Task: give the experimental result for SnS2 (3d5/2, for Sn).
Answer: core-level binding energy 486.45 eV

Task: give the experimental result for Gd2O3 (4d5/2, for Gd).
Answer: core-level binding energy 144.3 eV

Task: give the experimental result for Ag (3p3/2, relative to Fermi level, for Ag).
Answer: core-level binding energy 573 eV

Q: What core-level binding energy has been measured for Fe2O3 (1s, for O)?
A: 530.2 eV.

Q: What core-level binding energy has been measured for KNO3 (2p3/2, for K)?
A: 292.7 eV.

Task: give the experimental result for KSnF3 (Sn 3d5/2, referenced to Au 4f5/2 at 87.0 eV, for Sn).
Answer: core-level binding energy 486 eV

Task: give the experimental result for Pd (3d3/2, relative to Fermi level, for Pd).
Answer: core-level binding energy 340.2 eV

Q: What core-level binding energy has been measured for Bi (4f7/2, relative to Fermi level, for Bi)?
A: 157 eV.

Task: give the experimental result for Li (1s, for Li).
Answer: core-level binding energy 55 eV

Q: What core-level binding energy has been measured for Ba (3d5/2, for Ba)?
A: 780.2 eV.

Task: give the experimental result for Ni0.91Pt0.09 (film, 2p, metallic Ni peak, for Ni).
Answer: core-level binding energy 852.9 eV

Task: give the experimental result for Ru ((0001) face, 3d5/2, bulk component, for Ru).
Answer: core-level binding energy 280.1 eV

Task: give the experimental result for Mn2SiO4 (O 1s, non-bridging oxygen, orthosilicate composition, for O).
Answer: core-level binding energy 530.7 eV

Task: give the experimental result for MnO2 (2p3/2, for Mn).
Answer: core-level binding energy 641.8 eV

Q: What core-level binding energy has been measured for Rb (4p3/2, for Rb)?
A: 14 eV.

Task: give the experimental result for Fe2O3 (2p3/2, for Fe).
Answer: core-level binding energy 711.3 eV